{"formula": "FeTiO3 (298 K)", "source": "experimental", "formation enthalpy [kJ/mol]": -1233.3}
{"formula": "PdCl2(NH3)4 (298 K)", "source": "experimental", "formation enthalpy [kJ/mol]": -686}
{"formula": "CaSiO3 (β-wollastonite, 298 K)", "source": "experimental", "formation enthalpy [kJ/mol]": -1636}
{"formula": "CoF2 (298.15 K)", "source": "experimental", "formation enthalpy [kJ/mol]": -671.5}
{"formula": "CdCO3 (otavite, 298.15 K)", "source": "experimental", "formation enthalpy [kJ/mol]": -752.1}
{"formula": "MgSiO3 (enstatite, 298 K)", "source": "experimental", "formation enthalpy [kJ/mol]": -1549}
{"formula": "Na2SO4 (α, orthorhombic, 298 K)", "source": "experimental", "formation enthalpy [kJ/mol]": -1395}
{"formula": "SrSO4 (Pnma, celestite, 298 K)", "source": "experimental", "formation enthalpy [kJ/mol]": -1453.2}
{"formula": "Pr2(SeO3)3(H2SeO3)(H2O)5 (298 K)", "source": "experimental", "formation enthalpy [kJ/mol]": -4864.5}
{"formula": "Ni2P (relative to white phosphorus, 298 K)", "source": "experimental", "formation enthalpy [kJ/mol]": -164.5}
{"formula": "AlB12 (298.15 K)", "source": "experimental", "formation enthalpy [kJ/mol]": -266.1}
{"formula": "Mo3Si (298 K)", "source": "experimental", "formation enthalpy [kJ/mol]": -117}
{"formula": "Li3BN2 (298 K)", "source": "experimental", "formation enthalpy [kJ/mol]": -534.5}
{"formula": "Ca3N2 (298 K)", "source": "experimental", "formation enthalpy [kJ/mol]": -435}
{"formula": "HfO2 (hafnia, 298.15 K)", "source": "experimental", "formation enthalpy [kJ/mol]": -1113}
{"formula": "CaHPO4(H2O)2 (298 K)", "source": "experimental", "formation enthalpy [kJ/mol]": -2403.6}
{"formula": "MnCO3 (298 K)", "source": "experimental", "formation enthalpy [kJ/mol]": -894}
{"formula": "SrH2", "source": "experimental", "formation enthalpy [kJ/mol]": -180.1}
{"formula": "Fe2Pu (ζ)", "source": "experimental", "formation enthalpy [kJ/mol]": -27.3}
{"formula": "KCN (I, 298.15 K)", "source": "experimental", "formation enthalpy [kJ/mol]": -113.47}
{"formula": "HfIr (crystal structure not reported)", "source": "experimental", "formation enthalpy [kJ/mol]": -196.1}
{"formula": "NaAlSi2O6 (C2/c, jadeite, 298.15 K)", "source": "experimental", "formation enthalpy [kJ/mol]": -3012}
{"formula": "CoSe2 (298 K)", "source": "experimental", "formation enthalpy [kJ/mol]": -105.5}
{"formula": "K3Sb (P63/mmc, hexagonal DO18, 298 K)", "source": "experimental", "formation enthalpy [kJ/mol]": -188}